Measured properties

formula & method & activation energy of diffusion [kcal/mol] \\
\hline
Nb0.1U0.9 (polycrystal, for U, 1073 to 1313 K) & experiment & 28.2 \\